Laboratory data

formula, source, band gap [eV]
"InAs (F-43m, zincblende, direct, 0 K)", experimental, 0.43
Ga0.5In0.5P, experimental, 1.85
"InP (extrapolated to 0 K, 0 K)", experimental, 1.42
"CuInS2 (film, absorber layer in solar cell, 298 K)", experimental, 1.45